Reported measurements

[experimental] CoAl3 (FeAl3 type, monoclinic): unit cell = a = 15.183 Å, b = 8.122 Å, c = 12.34 Å
[experimental] HgI2 (yellow, HgBr2 type, orthorhombic): unit cell = a = 4.702 Å